Os2Y
Bandgap: 0 eV

TiOsP
Bandgap: 0 eV